Reported measurements

According to lab measurements, HfN (cubic) has an elastic constant C11 of 679 GPa.
According to lab measurements, Ag (Fm-3m, fcc, 298 K) has an elastic constant C11 of 120 GPa.
According to lab measurements, Ru (P63/mmc, hcp, 923 K) has an elastic constant C11 of 520.4 GPa.
In the laboratory, ZnTe (F-43m, sphalerite) shows an elastic constant C11 of 71 GPa.
In the laboratory, RbH2AsO4 (tetragonal) shows an elastic constant C11 of 51 GPa.
According to lab measurements, NH4Cl (solid, 290 K) has an elastic constant C11 of 38.14 GPa.
According to lab measurements, Pb (extrapolated to 0 K, 0 K) has an elastic constant C11 of 55.54 GPa.
In the laboratory, NaCl (Fm-3m, rock salt) shows an elastic constant C11 of 48.74 GPa.
In the laboratory, HfC (Fm-3m, B1 NaCl, 298 K) shows an elastic constant C11 of 500 GPa.
According to lab measurements, KCl (Fm-3m, NaCl structure) has an elastic constant C11 of 40.62 GPa.
In the laboratory, W (cubic, 2073 K) shows an elastic constant C11 of 423.04 GPa.
According to lab measurements, TeO2 (P41212, paratellurite) has an elastic constant C11 of 56 GPa.
According to lab measurements, Au (adiabatic, 0 K) has an elastic constant C11 of 201.6 GPa.
In the laboratory, RbBr (Fm-3m, NaCl structure, adiabatic, 4.2 K) shows an elastic constant C11 of 38.63 GPa.
According to lab measurements, CsCl (298 K) has an elastic constant C11 of 36.64 GPa.
According to lab measurements, ZnSe (300 K) has an elastic constant C11 of 89.5 GPa.
According to lab measurements, Ti (P63/mmc, α, hexagonal close-packed, adiabatic, 298 K) has an elastic constant C11 of 162.4 GPa.
In the laboratory, Al2O3 (500 K) shows an elastic constant C11 of 490.61 GPa.
In the laboratory, V (Im-3m, bcc, 300 K) shows an elastic constant C11 of 228 GPa.
According to lab measurements, Pd (fcc, 0 K) has an elastic constant C11 of 234.1 GPa.
According to lab measurements, ZnO (P63mc, wurtzite) has an elastic constant C11 of 208.8 GPa.
According to lab measurements, Na2Al2Si3O10(H2O)2 (natrolite, 298 K) has an elastic constant C11 of 72.2 GPa.
According to lab measurements, NaBr (298 K) has an elastic constant C11 of 40.37 GPa.
In the laboratory, Mg0.8Fe0.2SiO3 (orthorhombic pyroxene, 298 K) shows an elastic constant C11 of 228.6 GPa.
In the laboratory, SiO2 (α-quartz, 373 K) shows an elastic constant C11 of 87.3 GPa.
In the laboratory, Ge shows an elastic constant C11 of 133 GPa.
According to lab measurements, W (cubic, 773 K) has an elastic constant C11 of 499.14 GPa.
According to lab measurements, KH2PO4 has an elastic constant C11 of 71.2 GPa.
In the laboratory, FeS2 (Pa-3, pyrite, approximate) shows an elastic constant C11 of 360.9 GPa.
In the laboratory, NaCl (Fm-3m, halite, 298 K) shows an elastic constant C11 of 49.11 GPa.
In the laboratory, TlBr (cubic, 293 K) shows an elastic constant C11 of 37.8 GPa.
According to lab measurements, Pd (extrapolated to 0 K from 4.2-300 K data, 0 K) has an elastic constant C11 of 234.1 GPa.